Reported measurements

- SnF2 (monoclinic, 293 K): unit cell (experimental) a = 13.46 Å, b = 4.92 Å, c = 13.86 Å
- Mg2Pb (Fm-3m, fluorite type): unit cell (experimental) a = 6.84 Å
- Na2B4O7(H2O)10 (borax, monoclinic): unit cell (experimental) a = 11.858 Å, b = 10.674 Å, c = 12.197 Å
- KNbO3 (Pm-3m, cubic perovskite): unit cell (experimental) a = 4.021 Å
- HgSe (zincblende, 298 K): unit cell (experimental) a = 6.084 Å
- Li2ReO3 (R3c, powder): unit cell (experimental) a = 4.971 Å, c = 14.788 Å
- LaFe12B6 (R-3m, SrNi12B6 type, 298 K): unit cell (experimental) c = 7.612 Å
- AgGaGe5Se12: unit cell (experimental) a = 12.411 Å, b = 23.767 Å, c = 7.136 Å
- Sm3S4 (I-43d, Th3P4 type): unit cell (experimental) a = 8.528 Å
- Cs2NaCrF6 (6L elpasolite, low-temperature K2LiAlF6 type, metastable high-pressure form I): unit cell (experimental) a = 6.213 Å, c = 15.11 Å
- Cs3O (P63/mcm, hexagonal, 298 K): unit cell (experimental) a = 8.78 Å, c = 7.52 Å
- GdBa2Cu3O7 (orthorhombic 1-2-3): unit cell (experimental) a = 3.84 Å, b = 3.899 Å, c = 11.703 Å
- Si (P63/mmc, αLa type (hP4), metastable, retained after high pressure, 298 K): unit cell (experimental) a = 3.8 Å, c = 6.28 Å
- UO (cF8): unit cell (experimental) a = 4.93 Å
- Fe0.5Ni0.5Sb3 (Im-3, skutterudite, 298 K): unit cell (experimental) a = 9.09 Å
- CaAl8Fe4O19 (hexagonal): unit cell (experimental) a = 5.681 Å
- Cr2Al (C48 type): unit cell (experimental) a = 3.004 Å, c = 8.647 Å
- Mn0.926Ti0.074 (I-43m, αMn): unit cell (experimental) a = 8.944 Å
- PbO2 (α (columbite)): unit cell (experimental) a = 4.977 Å, b = 5.948 Å, c = 5.444 Å
- Ti3Al (P63/mmc, α2 (D0_19)): unit cell (experimental) a = 5.78 Å, c = 4.647 Å
- LiH (Fm-3m, rock-salt, 7LiH isotopic composition, 230 K): unit cell (experimental) a = 4.078 Å
- P (black phosphorus, Bmab setting): unit cell (experimental) a = 3.32 Å, b = 4.39 Å, c = 10.52 Å
- EuTiO3 (Pm-3m, cubic perovskite): unit cell (experimental) a = 3.905 Å
- Ta0.82Hf0.18C (powder, composition inferred from lattice parameter): unit cell (experimental) a = 4.487 Å